Measurements on NH4CN (298 K) yield a formation enthalpy of 0.4 kJ/mol. Measurements on UCl4(NH3)4 yield a formation enthalpy of -1540 kJ/mol. Measurements on ZnCO3 (smithsonite, 298.15 K) yield a formation enthalpy of -818.9 kJ/mol. By experiment, one obtains for KClO3 (298 K) a formation enthalpy of -391.1 kJ/mol. Measurements on Zn(NO3)2(H2O)6 yield a formation enthalpy of -2307 kJ/mol. Measurements on SrO (298 K) yield a formation enthalpy of -592.3 kJ/mol. By experiment, one obtains for NaOH (β) a formation enthalpy of -426.6 kJ/mol. Measurements on WOCl4 (I4, 298.15 K) yield a formation enthalpy of -671.1 kJ/mol. By experiment, one obtains for Al2(SeO4)3 (crystallinity not checked, 298.15 K) a formation enthalpy of -2561.7 kJ/mol. Measurements on Nb2O5 yield a formation enthalpy of -1940 kJ/mol. Measurements on Na2SO4 (298.15 K) yield a formation enthalpy of -1387.6 kJ/mol. Measurements on FeCl3 yield a formation enthalpy of -405 kJ/mol. Measurements on HgO (298 K) yield a formation enthalpy of -91 kJ/mol. By experiment, one obtains for Nd2O3 (298 K) a formation enthalpy of -1796.6 kJ/mol. By experiment, one obtains for NbO (NaCl type with ordered vacancies, 298.15 K) a formation enthalpy of -419.66 kJ/mol. Measurements on Sb4O6 (298.15 K) yield a formation enthalpy of -1441 kJ/mol.